Researchers measured Lu2Fe14B and found that its Curie temperature is 539 K.
When BiMnO3 (monoclinic distorted perovskite) is measured, the Curie temperature is 103 K.
Researchers measured Pd0.9947Fe0.0053 and found that its Curie temperature is 23 K.
When CrO2 is measured, the Curie temperature is 400 K.
When Zn0.27Fe2.73O4 (polycrystal, spinel) is measured, the Curie temperature is 753 K.
When Fe (approximate) is measured, the Curie temperature is 1040 K.
Researchers measured Pr2Fe14B and found that its Curie temperature is 569 K.
Researchers measured Sr1.85La0.15FeMoO6 (I4/m, polycrystal, tetragonal double perovskite) and found that its Curie temperature is 427 K.
Researchers measured Cu0.5Fe0.5Cr2S1.25Se2.75 (Fd-3m, polycrystal, spinel, measured at 5 kOe) and found that its Curie temperature is 280 K.
When Co2CrAl (Pm-3m, film, B2, bulk of epitaxial film, high annealing temperature) is measured, the Curie temperature is 290 K.
When Pr0.6Sr0.4Fe0.1Mn0.9O3 (Pnma, polycrystal, orthorhombic perovskite) is measured, the Curie temperature is 129 K.
Researchers measured Co1.2Zn0.8TiO4 (Fd-3m, ceramic, spinel) and found that its Curie temperature is 30 K.